Measured properties

By experiment, one obtains for Ir2S3 a formation enthalpy of -213 kJ/mol.

By experiment, one obtains for TlBr (298 K) a formation enthalpy of -173 kJ/mol.